Experimental results

formula, source, standard entropy [J/(mol K)]
VN (298 K), lab-measured, 37
CuCN, lab-measured, 85
"SrCO3 (strontianite, 298.15 K)", lab-measured, 97
"Sn (tetragonal, 298 K)", lab-measured, 51
K4P2O7, lab-measured, 318
Sb2O3(H2O)3 (amorphous), lab-measured, 216
CuO (298 K), lab-measured, 44
"Ca4Al2(SO4)(OH)12(H2O)10 (AFm, 298 K)", lab-measured, 975
CsOH (298 K), lab-measured, 99
CsAl(SO4)2(H2O)12 (298 K), lab-measured, 686
"KHF2 (I4/mcm, tetragonal, 298 K)", lab-measured, 104
KBrO3 (298 K), lab-measured, 149
AgReO4, lab-measured, 153
"Ca (α, 298 K)", lab-measured, 42
MgCO3 (trigonal), lab-measured, 66
"Eu (Im-3m, bcc, 298 K)", lab-measured, 78
"Fe2SiO4 (fayalite, 298.15 K)", lab-measured, 148
PbS (298.15 K), lab-measured, 91
Ca2P2O7 (tetragonal), lab-measured, 189
TaC (298 K), lab-measured, 42
"NaNO3 (R-3c, 298 K)", lab-measured, 116
"PbS (galena, 298 K)", lab-measured, 91
CdI2 (298 K), lab-measured, 161
MgO (298.15 K), lab-measured, 27